Values from experiment

Experiment gives Mn2Sb (tetragonal Fe2As type, per Mn atom, at 0 K) a saturation moment per atom of 0.94 μB.
Experiments find that Fe77Pd3B20 (amorphous, total moment divided by Fe atoms, 4.2 K) has a saturation moment per atom of 1.6 μB.
Experiment gives MnNiSi (at 20 kOe, 300 K) a saturation moment per atom of 0.77 μB.
Experiment gives Ni (absolute saturation, 0 K) a saturation moment per atom of 0.6 μB.
Experiment gives NdNi4B a saturation moment per atom of 0.28 μB.
Experiment gives Ni (0 K) a saturation moment per atom of 0.6 μB.
Experiments find that Gd2Fe14C (powder, 4.2 K) has a saturation moment per atom of 1.1 μB.
Experiment gives Sr2FeMoO6 (polycrystal, extrapolated to 1/H = 0; partial B-site antisite disorder, 5 K) a saturation moment per atom of 0.35 μB.
Experiments find that Pd0.9667Ni0.0333 has a saturation moment per atom of 0.054 μB.
Experiments find that Nd(Co0.78Fe0.22)9Si2 (I41/amd) has a saturation moment per atom of 1.1 μB.
Experiments find that NpAl2 (Fd-3m, cubic Laves) has a saturation moment per atom of 0.53 μB.
Experiment gives LaCo12B6 (R-3m, at 5 T, 5 K) a saturation moment per atom of 0.28 μB.
Experiments find that Fe2CrO4 (spinel, 4 K) has a saturation moment per atom of 0.34 μB.
Experiment gives Mg1.1Fe1.8V0.1O4 (Fd-3m, spinel, quenched from 850 C) a saturation moment per atom of 0.29 μB.
Experiments find that Li0.5FeCr1.5O4 (spinel) has a saturation moment per atom of 0.079 μB.
Experiment gives Co (saturation, extrapolated to 0 K) a saturation moment per atom of 1.7 μB.
Experiments find that MgAl0.3Fe1.7O4 (Fd-3m, spinel, furnace cooled in flowing air, 110 K) has a saturation moment per atom of 0.13 μB.
Experiment gives Co0.6Zn0.4Fe2O4 (Fd-3m, spinel, 0 K) a saturation moment per atom of 0.86 μB.
Experiment gives Fe2CrAl (Fm-3m, L21, 4.2 K) a saturation moment per atom of 0.42 μB.
Experiments find that Fe1.5Ge (P63/mmc, Ni2In type) has a saturation moment per atom of 0.84 μB.
Experiments find that NiFe2O4 (Fd-3m, spinel, 10 K) has a saturation moment per atom of 0.3 μB.
Experiments find that CrBr3 (hexagonal) has a saturation moment per atom of 0.75 μB.
Experiment gives Co2FeAl (film, sputtered film, not fully L2_1 ordered) a saturation moment per atom of 1.2 μB.
Experiment gives SrFe12O19 (M-type, magnetoplumbite, 0 K) a saturation moment per atom of 0.62 μB.